Reported measurements

DyCu4Al (P6/mmm, CaCu5 type) by measurement -> unit cell a = 5.064 Å, c = 4.152 Å
Mg(H2O)6SiF6 (J6_1 type) by measurement -> unit cell a = 9.52 Å, c = 9.84 Å
CoFe2O4 (film, spinel, nanocrystalline film, about 700 nm thick) by measurement -> unit cell a = 8.312 Å
Rb2IrBr6 (Fm-3m, K2PtCl6 type) by measurement -> unit cell a = 10.42 Å
NaCoF4 (orthorhombic, 298 K) by measurement -> unit cell a = 4.965 Å, b = 5.516 Å, c = 10.8 Å
H2Se (cubic, molecular centres on fcc lattice) by measurement -> unit cell a = 6.02 Å
ScGe2 (ZrSi2 type) by measurement -> unit cell a = 3.888 Å, b = 14.873 Å, c = 3.793 Å
Ti (Im-3m, β (bcc), phase stable above 882 °C) by measurement -> unit cell a = 3.32 Å
Ni2SiO4 (α, olivine type) by measurement -> unit cell a = 10.117 Å, b = 5.912 Å, c = 4.728 Å
ThB6 (Pm-3m, CaB6 type) by measurement -> unit cell a = 4.111 Å
Na0.2Sr0.4Zr2(PO4)3 (R-3, ceramic) by measurement -> unit cell a = 8.74 Å, c = 23.206 Å
ZrW2O8 (P213, cubic) by measurement -> unit cell a = 9.158 Å
Ce(HPO4)2(H2O)0.60 (powder, triclinic cell) by measurement -> unit cell a = 14.667 Å
NbBr5 (orthorhombic) by measurement -> unit cell c = 18.55 Å
CuZn (Pm-3m, β-brass, CsCl type, 298 K) by measurement -> unit cell a = 2.94 Å
TbCoGa5 (P4/mmm, HoCoGa5 type) by measurement -> unit cell a = 4.217 Å, c = 6.809 Å
NaSH (Fm-3m, β (rock salt), above 360 K) by measurement -> unit cell a = 6.06 Å
CrNb3S6 (P6322, polycrystal) by measurement -> unit cell c = 12.076 Å
NiS (millerite) by measurement -> unit cell a = 9.607 Å, c = 3.143 Å
Ca1.01Ce0.32U0.52Hf0.23Ti1.95O7 (Fd-3m, pyrochlore, average EDS composition, 298 K) by measurement -> unit cell a = 10.5 Å
BaFeF4 (BaZnF4 type) by measurement -> unit cell a = 4.238 Å, b = 14.837 Å, c = 5.829 Å
Cu2Pb2(SeO4)(SeO3)(OH)4 (schmiederite, monoclinic) by measurement -> unit cell a = 9.92 Å
Nb3Bi (Pm-3n, A15, high-pressure synthesised) by measurement -> unit cell a = 5.32 Å
Rb2Fe2(SO4)3 (P213, langbeinite) by measurement -> unit cell a = 10.098 Å
OsTe2 (Pa-3, C2 (pyrite type)) by measurement -> unit cell a = 6.38 Å
Cr0.89Ni0.11 (Im-3m, bcc A2) by measurement -> unit cell a = 2.879 Å
PrFeAsO0.65 (P4/nmm, polycrystal, nominal oxygen content, actual deficiency likely smaller) by measurement -> unit cell a = 3.963 Å, c = 8.572 Å
Ba6MgMn4O15 (R32) by measurement -> unit cell a = 10.042 Å, c = 12.954 Å
TiH1.85 (Fm-3m, fcc, after hydrogen evacuation at 100 C) by measurement -> unit cell a = 4.454 Å
KPO2F2 (barite type) by measurement -> unit cell a = 8.039 Å, b = 6.205 Å, c = 7.635 Å
K0.5Bi0.5TiO3 (perovskite, cubic, above 410 C) by measurement -> unit cell a = 3.95 Å
Au3Gd3Sb4 (I-43d, Au3Y3Sb4 type) by measurement -> unit cell a = 9.864 Å